What is the band gap of LuNiAl? It has none, as it is a metal.

Take the band gap of LiAlB14 to be about 1.82 eV.

Li3AlN2 is known to have a band gap of 4.4 eV.

What is the band gap of AlN? It is 6.2 eV.